ZrGeTe (tetragonal) | lab-measured | unit cell c = 8.6 Å
YBa2Cu3O6.25 (powder, tetragonal) | lab-measured | unit cell a = 3.856 Å, c = 11.785 Å
Cu2MnSn (Fm-3m, D0_3) | lab-measured | unit cell a = 6.166 Å
Au0.112Zn0.888 (P63/mmc, ϵ, hcp (A3 type)) | lab-measured | unit cell a = 2.813 Å, c = 4.378 Å
AsS (realgar, 298 K) | lab-measured | unit cell a = 9.29 Å, b = 13.53 Å, c = 6.57 Å
Ca2Al0.276Fe1.724O5 | lab-measured | unit cell a = 5.407 Å, b = 14.695 Å, c = 5.594 Å
Pb9Sb10S23ClO0.5 (pillaite) | lab-measured | unit cell b = 4.126 Å
Pb5SeO7 (orthorhombic) | lab-measured | unit cell a = 7.428 Å, b = 11.71 Å, c = 11.37 Å
Cu2SiS3 (H.T., 298 K) | lab-measured | unit cell a = 3.684 Å, c = 6.004 Å
Ca5(PO4)3F (P63/m, fluorapatite) | lab-measured | unit cell a = 9.368 Å, c = 6.887 Å
KMnBP2O8(H2O)3 (hexagonal) | lab-measured | unit cell a = 9.683 Å
K0.3MoO3 (blue bronze) | lab-measured | unit cell a = 18.259 Å, b = 7.55 Å, c = 9.861 Å
NaLa(SO4)2 (triclinic cell) | lab-measured | unit cell a = 7.081 Å, b = 6.765 Å, c = 6.465 Å
BaTiO3 (P63/mmc, hexagonal) | lab-measured | unit cell a = 5.74 Å, c = 14.05 Å
Hg3S2F2 (cubic) | lab-measured | unit cell a = 8.14 Å
CeOs4Sb12 (Im-3, filled skutterudite) | lab-measured | unit cell a = 9.301 Å
SnS2 (P-3m1, CdI2 type) | lab-measured | unit cell a = 3.639 Å, c = 5.884 Å
IrSb (NiAs type) | lab-measured | unit cell a = 3.987 Å, c = 5.521 Å
Lu2Cl2C (R-3m, 3R) | lab-measured | unit cell a = 3.602 Å, c = 27.16 Å
K2RbC60 (polycrystal) | lab-measured | unit cell a = 14.243 Å
FeAsS (arsenopyrite) | lab-measured | unit cell a = 5.74 Å, b = 5.68 Å, c = 5.79 Å
NaTiP2O7 (α) | lab-measured | unit cell a = 8.697 Å, b = 5.239 Å, c = 13.293 Å
ErBa2Cu3O7 (orthorhombic 123) | lab-measured | unit cell c = 11.62 Å
Mn (Fm-3m, γ-Mn (fcc), phase stable above 1368 K) | lab-measured | unit cell a = 3.862 Å